Reported measurements

As measured, RbTiOPO4 (at 577 nm, greatest principal value, 298 K) is found to have a refractive index of 1.9029. BaAl2O4(H2O)6 (at 589 nm, slight excess of Ba, least principal value) was studied experimentally, and its refractive index equals 1.535. SiO2 (amorphous, at 587.6 nm, quartz amorphised by 60 GPa shock wave) was studied experimentally, and its refractive index equals 1.46. As measured, BeMg3Al8O16 (at 589 nm, taaffeite, in the basal plane) is found to have a refractive index of 1.722. Al2O3 (ruby, Cr-doped (ruby)) was studied experimentally, and its refractive index equals 1.77. As measured, Y3Al5O12 (at 1064 nm, Nd-doped) is found to have a refractive index of 1.83. As measured, FeAsO4(H2O)2 (at 589 nm, scorodite, natural crystal, Tsumeb, greatest principal value) is found to have a refractive index of 1.812. LiCl (long-wavelength limit, n infinity) was studied experimentally, and its refractive index equals 1.646.